Measured properties

## Ba(Sc0.5Re0.5)O3 (perovskite-type)
Experimental results
density: 7.347 g/cm³

## SrF2 (laser host, lightly Yb-doped)
Experimental results
density: 4.24 g/cm³

## Na4SnSe4 (tetragonal, calculated from X-ray cell)
Experimental results
density: 3.607 g/cm³

## Ca3V10O28(H2O)17 (C2, pascoite, calculated from unit cell)
Experimental results
density: 2.46 g/cm³

## NaCu2(SO4)2(OH)(H2O) (C2/m, natrochalcite, calculated from measured cell)
Experimental results
density: 3.54 g/cm³

## H2O (hexagonal ice, 273 K)
Experimental results
density: 0.9174 g/cm³

## Ba2ZnS3 (orthorhombic, calculated from lattice parameters)
Experimental results
density: 4.52 g/cm³

## Yb2O3
Experimental results
density: 9.21 g/cm³

## ZnEuGeS4 (orthorhombic, from X-ray cell)
Experimental results
density: 4.305 g/cm³

## Ca3Ge(SO4)2(OH)6(H2O)3 (schaurteite, calculated from cell)
Experimental results
density: 2.642 g/cm³

## Zn2(AsO4)(OH) (adamite)
Experimental results
density: 4.4 g/cm³

## TiC (cubic, theoretical (fully dense))
Experimental results
density: 4.94 g/cm³